Researchers measured K2Sb2(SO4)4 (277 K) and found that its density is 3.3396 g/cm³. When NaDy(SO4)2(H2O) (298 K) is measured, the density is 3.78 g/cm³. When Mn (coarsely rounded value) is measured, the density is 7 g/cm³. When Co76.4P23.6 (amorphous) is measured, the density is 7.9 g/cm³. When Bi0.85Dy0.15FeO3 (ceramic, rhombohedral perovskite, X-ray density, nominal composition) is measured, the density is 8.25 g/cm³. Researchers measured U3O8 (sample composition UO2.666) and found that its density is 8.3 g/cm³. When MnS (given as specific gravity) is measured, the density is 3.99 g/cm³. Researchers measured GaSb (solid at its melting point) and found that its density is 5.6 g/cm³.